Values from experiment

In the laboratory, Y3Al5O12 (Ia-3d, garnet) shows an elastic constant C11 of 333.5 GPa.